Measured properties

| composition | effective paramagnetic moment [μB], experimental |
|---|---|
| EuO (for Eu) | 7.94 |
| GdAlO3 (powder, Curie-Weiss fit, for Gd, 370 to 500 K) | 8.52 |